Measured properties

CdS (bulk, listed as optical band gap) by measurement -> band gap 2.42 eV
AlN (P63mc, wurtzite, 298 K) by measurement -> band gap 6.02 eV